Measurements on NpH3 (298 K) yield a density of 9.64 g/cm³. By experiment, one obtains for K5Ca2Al9Si23O64(H2O)24 (merlinoite, natural sample with minor Ba and Na) a density of 2.14 g/cm³. Measurements on TiBr4 (Pa-3, cubic) yield a density of 3.38 g/cm³. By experiment, one obtains for Ca3Cr2(SiO4)3 (Ia-3d, uvarovite, natural gem, specific gravity) a density of 3.77 g/cm³. Measurements on Na10W12O41(H2O)28 yield a density of 4 g/cm³. Measurements on KOCN (tetragonal, 293 K) yield a density of 2.06 g/cm³. By experiment, one obtains for Sr a density of 2.628 g/cm³. By experiment, one obtains for CsBr (cubic, 77 K) a density of 4.629 g/cm³.